In the laboratory, CeCu2Si2 (high-temperature Curie-Weiss fit) shows a Curie-Weiss temperature of -140 K.